Laboratory data

LiNbO3 (at 643.85 nm, grown from congruent melt, Li/Nb = 0.946, in the basal plane, 297.5 K) was studied experimentally, and its refractive index equals 2.2835.